Experimental results

Q: What elastic constant C33 has been measured for Nd (P63/mmc, α, double close-packed hexagonal, 300 K)?
A: 60.8 GPa.

Q: What elastic constant C33 has been measured for Al2O3 (trigonal, 298 K)?
A: 497 GPa.

Task: give the experimental result for CaFeSi2O6 (hedenbergite, 298 K).
Answer: elastic constant C33 249 GPa

Task: give the experimental result for MgSiO3 (perovskite, 295 K).
Answer: elastic constant C33 437 GPa

Task: give the experimental result for Al2O3 (900 K).
Answer: elastic constant C33 473.58 GPa

Q: What elastic constant C33 has been measured for Zr (hexagonal, 298 K)?
A: 164.8 GPa.

Q: What elastic constant C33 has been measured for CsMnBr3 (P63/mmc, 298 K)?
A: 39.3 GPa.

Task: give the experimental result for MgSiO3 (enstatite (orthorhombic pyroxene), 298 K).
Answer: elastic constant C33 213.6 GPa

Task: give the experimental result for SiO2 (β-quartz, 1000 K).
Answer: elastic constant C33 121.4 GPa

Task: give the experimental result for YNi2B2C (77 K).
Answer: elastic constant C33 256.1 GPa

Q: What elastic constant C33 has been measured for SiO2 (quartz, at 1 bar, treated as hexagonal with C14 neglected)?
A: 112.6 GPa.

Q: What elastic constant C33 has been measured for TeO2 (tetragonal 422)?
A: 106 GPa.